Measured properties

Experiments find that In2Se3 (film, γ) has a unit cell of a = 7.128 Å, c = 19.384 Å.
Experiment gives Ba0.67Ti2.66Cr1.34O8 (hollandite, monoclinic, unique axis c) a unit cell of a = 10.133 Å, b = 9.871 Å, c = 2.953 Å.
Experiment gives Nb0.8Au0.1Pt0.1 (Pm-3n, polycrystal, W3O type (cP8)) a unit cell of a = 5.195 Å.
Experiments find that Ca5(PO4)3OH (hydroxylapatite) has a unit cell of a = 9.42 Å, c = 6.87 Å.
Experiment gives KV(SO4)2 (R-3, 143 K) a unit cell of a = 4.781 Å, c = 23.545 Å.
Experiment gives KSeH (Fm-3m, rock-salt) a unit cell of a = 6.92 Å.
Experiments find that ZnSe (F-43m, zincblende) has a unit cell of a = 5.66 Å.
Experiments find that Bi2SiO5 has a unit cell of a = 15.195 Å, b = 5.468 Å, c = 5.315 Å.